When TiO2 (polycrystal, sample density 4157 kg/m3, 800 K) is measured, the thermal conductivity is 3.94 W/(m K).
When Sb2Te3 (R-3m, film, nanocrystalline film, total, 298 K) is measured, the thermal conductivity is 0.42 W/(m K).
Researchers measured Bi (298 K) and found that its thermal conductivity is 7.93 W/(m K).
When SiC (ceramic, with 2% BeO additive) is measured, the thermal conductivity is 270 W/(m K).
Researchers measured Pt0.9Ir0.1 (373.15 K) and found that its thermal conductivity is 31.401 W/(m K).
When Al2O3 (R-3c, ceramic, α (corundum), 99.9% alumina, grain size 15-45 um, 293 K) is measured, the thermal conductivity is 39.7 W/(m K).
When HfC0.98 (ceramic, 293 K) is measured, the thermal conductivity is 20 W/(m K).
Researchers measured BN (P63/mmc, ceramic, h-BN, hot isostatically pressed, 0.1 mass% B2O3, density 2.2 g/cm3, 1273 K) and found that its thermal conductivity is 20 W/(m K).
When CaCO3 (R-3c, calcite, along c, 423 K) is measured, the thermal conductivity is 2.732 W/(m K).
When Zr1.04N (ceramic, 89% dense, 1800 K) is measured, the thermal conductivity is 23 W/(m K).
When Bi2TeSe2 (n-type, conductivity 8.3e4 S/m) is measured, the thermal conductivity is 1.45 W/(m K).
Researchers measured Cu (fcc) and found that its thermal conductivity is 391 W/(m K).
When TaN (ε, hexagonal) is measured, the thermal conductivity is 9.54 W/(m K).
Researchers measured Eu0.2Yb0.2Ca0.6Mg2Bi2 (P-3m1, polycrystal, CaAl2Si2 type, p-type, 200-500 nm grains, 873 K) and found that its thermal conductivity is 0.9 W/(m K).
When Mg (hexagonal) is measured, the thermal conductivity is 155 W/(m K).
When Ga (298 K) is measured, the thermal conductivity is 33.49 W/(m K).
Researchers measured LiH (in inert gas, 423 K) and found that its thermal conductivity is 6.33 W/(m K).
When Cd (polycrystal, 400 K) is measured, the thermal conductivity is 95 W/(m K).
When BN (hexagonal (α-BN), along c) is measured, the thermal conductivity is 2.9 W/(m K).
When Mg2Si (lattice part, approximate value, 298 K) is measured, the thermal conductivity is 9 W/(m K).
Researchers measured C (film, diamond, 260 nm film, interface resistance separated) and found that its thermal conductivity is 9.67 W/(m K).
When Bi2Te3 (1.1e+19 carriers per cm³, tetradymite-type, p-type, total, in the basal plane, 300 K) is measured, the thermal conductivity is 2.01 W/(m K).
When Sn (173 K) is measured, the thermal conductivity is 75 W/(m K).
Researchers measured Cu3AsSe4 (298 K) and found that its thermal conductivity is 1.92 W/(m K).
When NbB (Cmcm, δ, CrB type) is measured, the thermal conductivity is 15.6 W/(m K).
When YLiF4 (I41/a, Nd-doped laser crystal, 300 K) is measured, the thermal conductivity is 6 W/(m K).
Researchers measured Mg2SiO4 (Pnma, ceramic, forsterite) and found that its thermal conductivity is 3.3 W/(m K).
When Cu is measured, the thermal conductivity is 382.3 W/(m K).
Researchers measured Sn (473 K) and found that its thermal conductivity is 60.9 W/(m K).
When TiO2 (ceramic, corrected to zero porosity, 873 K) is measured, the thermal conductivity is 3.628 W/(m K).
When Cr3C2 (ceramic, 293 K) is measured, the thermal conductivity is 19.26 W/(m K).
Researchers measured Cu (298 K) and found that its thermal conductivity is 415.1 W/(m K).